{"formula": "Fe0.00614Cu0.99386 (Curie-Weiss fit at high temperature)", "source": "experimental", "Curie-Weiss temperature [K]": 0.6}
{"formula": "SmRu2Si2", "source": "experimental", "Curie-Weiss temperature [K]": 14.4}
{"formula": "CsCrI3 (Curie-Weiss fit 77 to 300 K)", "source": "experimental", "Curie-Weiss temperature [K]": -163}
{"formula": "NdMn2", "source": "experimental", "Curie-Weiss temperature [K]": -90}
{"formula": "NiF2 (fit above 75 K)", "source": "experimental", "Curie-Weiss temperature [K]": -97}
{"formula": "Ba2CuF6 (Ba2ZnF6 type)", "source": "experimental", "Curie-Weiss temperature [K]": 15}
{"formula": "Yb2O3", "source": "experimental", "Curie-Weiss temperature [K]": -90}
{"formula": "Tm (polycrystalline average)", "source": "experimental", "Curie-Weiss temperature [K]": 20}
{"formula": "Pr0.75Dy0.25Ni2B2C", "source": "experimental", "Curie-Weiss temperature [K]": -26}
{"formula": "Pd0.99Gd0.01", "source": "experimental", "Curie-Weiss temperature [K]": 0.8}
{"formula": "Mn0.49Ga0.51 (273 to 698 K)", "source": "experimental", "Curie-Weiss temperature [K]": -332}
{"formula": "CuCl2", "source": "experimental", "Curie-Weiss temperature [K]": -52}
{"formula": "Nd (α, fit 31-145 K)", "source": "experimental", "Curie-Weiss temperature [K]": 1}
{"formula": "MnRh (Pm-3m)", "source": "experimental", "Curie-Weiss temperature [K]": -260}
{"formula": "Na2NiFeF7", "source": "experimental", "Curie-Weiss temperature [K]": -50}
{"formula": "Pr2(SO4)3 (65 to 370 K)", "source": "experimental", "Curie-Weiss temperature [K]": -44}
{"formula": "NdCu2In (Fm-3m, L2_1 (Heusler))", "source": "experimental", "Curie-Weiss temperature [K]": -70}
{"formula": "GdVO3", "source": "experimental", "Curie-Weiss temperature [K]": -40}
{"formula": "PrO2", "source": "experimental", "Curie-Weiss temperature [K]": -104}
{"formula": "HoNiSi3", "source": "experimental", "Curie-Weiss temperature [K]": -52}
{"formula": "GdP (cubic)", "source": "experimental", "Curie-Weiss temperature [K]": -2}
{"formula": "EuTe", "source": "experimental", "Curie-Weiss temperature [K]": -7}
{"formula": "Tb2Ti2O7 (Fd-3m, polycrystal, pyrochlore, approximate)", "source": "experimental", "Curie-Weiss temperature [K]": -13}
{"formula": "CsNiF3 (not the form ordering near 2.7 K)", "source": "experimental", "Curie-Weiss temperature [K]": -75}
{"formula": "CsCuCl3 (fit above 418 K Jahn-Teller transition, corrected for Van Vleck paramagnetism, in the basal plane)", "source": "experimental", "Curie-Weiss temperature [K]": 32}
{"formula": "UAu2Si2 (I4/mmm, ThCr2Si2 type)", "source": "experimental", "Curie-Weiss temperature [K]": -37}
{"formula": "Ho (fit above 87 K)", "source": "experimental", "Curie-Weiss temperature [K]": 87}
{"formula": "NdB6", "source": "experimental", "Curie-Weiss temperature [K]": -42}
{"formula": "EuCd (Pm-3m, CsCl type, sample with excess rare earth)", "source": "experimental", "Curie-Weiss temperature [K]": -3}
{"formula": "Fe2Mn2O7 (monoclinic)", "source": "experimental", "Curie-Weiss temperature [K]": 62}
{"formula": "Mn1.8Mg0.4Al0.8O4 (Fd-3m, cubic spinel, from susceptibility at 80-340 K)", "source": "experimental", "Curie-Weiss temperature [K]": -328}
{"formula": "HoAu2 (I4/mmm)", "source": "experimental", "Curie-Weiss temperature [K]": -8}